Values from experiment

- NaF: elastic constant C11 (measured) 94 GPa
- Cu (Fm-3m, fcc, 298 K): elastic constant C11 (measured) 170 GPa